Reported measurements

By experiment, one obtains for Lu2Ru2O7 (Fd-3m, pyrochlore) a unit cell of a = 10.103 Å.